Experimental results

compound	thermal conductivity (measured) [W/(m K)]
Al2O3 (ceramic, hot pressed, typical value)	29
Be (hexagonal close-packed, 373 K)	169
Ag0.4Pd0.6	31.4
Ni (99.94% pure, 93 K)	110.48
CoSb3 (1e+20 carriers per cm³, lattice part, approximate, n-type, doped with Pd and Pt, 300 K)	4
Mn (200 K)	7.15
Pb (373 K)	33.38
Al (solid)	240